Measured properties

Measurements on Sn (Fd-3m, α (diamond)) yield a zone-centre TO phonon of 6 THz.
Measurements on SrO (Fm-3m, rock salt, 300 K) yield a zone-centre TO phonon of 7 THz.